Measured properties

formula	unit cell (experimental)
CaAl2SiO6 (hexagonal)	a = 6.264 Å, c = 8.228 Å
N2 (P63/mmc, β, hcp, 39 K)	a = 4.034 Å
AgInS2 (I-42d, chalcopyrite)	a = 5.87 Å
TiCl3 (α)	a = 6.122 Å, c = 17.52 Å
Ni2GaGe (orthorhombic)	a = 3.92 Å, b = 12.08 Å, c = 11.03 Å
Pb2Bi2Te2S3 (trigonal)	a = 4.23 Å, c = 16.71 Å
HgI2 (yellow, HgBr2 type, orthorhombic)	a = 4.674 Å
PrCrTiO5	a = 7.58 Å, b = 8.68 Å, c = 5.81 Å
Cd(OH)F	a = 4.832 Å, b = 5.516 Å, c = 6.856 Å
CuO	a = 4.684 Å, b = 3.425 Å, c = 5.12 Å
KAl3(SO4)2(OH)6 (R-3m, alunite, synthesized at 250 C, 104% of stoichiometric water)	a = 6.983 Å, c = 17.334 Å
Na2CaMg5Si8O22(OH)2 (richterite)	a = 9.892 Å, b = 17.958 Å, c = 5.263 Å
KMn0.9Ni0.1F3 (powder, tetragonal, pseudocubic perovskite subcell, 150 K)	c = 4.167 Å
AgGaTe2 (I-42d, powder, chalcopyrite, 667 K)	a = 6.357 Å, c = 11.955 Å
SmO(OH) (monoclinic)	a = 6.13 Å, b = 3.77 Å, c = 4.36 Å
Na2C2 (I41/acd, tetragonal)	a = 6.756 Å, c = 12.688 Å
AsPdSe (Pa-3, pyrite)	a = 6.092 Å
YCo5	a = 4.941 Å, c = 3.971 Å
PbSc0.4333W0.2167Zr0.35O3 (powder, perovskite, B-site disordered, given for doubled cell, twice the simple perovskite cell)	a = 8.195 Å
CdI2 (P-3m1, C6)	a = 4.25 Å, c = 6.849 Å
H2O (P63/mmc, hexagonal ice)	a = 4.5 Å, c = 7.3 Å
Ta0.27Co0.73 (P63/mmc, C36, MgNi2 type, about 73 at% Co, nominal TaCo2)	a = 4.72 Å, c = 15.39 Å
Na3ScF6 (β)	a = 5.6 Å, b = 5.81 Å, c = 8.12 Å
Sr3V2O7 (polycrystal, tetragonal)	a = 3.839 Å, c = 20.25 Å
Zn (hexagonal)	a = 2.665 Å, c = 4.947 Å
Nd2CuO4 (ceramic, tetragonal, 298 K)	a = 3.942 Å, c = 12.165 Å
PdAsS (cobaltite type)	a = 5.949 Å
Ti2O3 (R-3c, corundum type, 621 K)	a = 5.126 Å, c = 13.878 Å
HfS2 (P-3m1, CdI2 type)	c = 5.85 Å
GeSe0.775Te0.225 (cubic, 876 K)	a = 5.796 Å
BaZnFe6O11 (hexagonal, beta-alumina type)	a = 5.876 Å
Mn2Ru0.83Ga (film, L2_1, cubic, out-of-plane parameter, film on MgO (001))	a = 6.042 Å